Reported measurements

composition	heat of adsorption (lab-measured) [kcal/mol]
Ni (dilute layer, chemisorption, for CO)	35